Reported measurements

As measured, Mn49.3Ni40.2In10.5 (Fm-3m, polycrystal, L2_1, as-quenched melt-spun ribbon, 298 K) is found to have a unit cell of a = 6 Å. As measured, Sm2Pb4Se7 (cubic) is found to have a unit cell of a = 7.97 Å. FeSiO3 (orthoferrosilite, enstatite type, orthorhombic) was studied experimentally, and its unit cell equals a = 9.08 Å, b = 18.43 Å, c = 5.24 Å. TaN (hcp) was studied experimentally, and its unit cell equals a = 5.2 Å, c = 2.9 Å.